Experimental results

formula, source, formation enthalpy [kJ/mol]
"RbClO4 (orthorhombic, 298 K)", experimental, -437
FeB (approximate value), experimental, -70
"Fe2O3 (hematite, 298 K)", experimental, -823.2
Na2Al2Si6O16 (298 K), experimental, -7841.2